Measured properties

| compound | density [g/cm³], lab-measured |
|---|---|
| LiCoO2 (R-3m, layered, theoretical density) | 5.1 |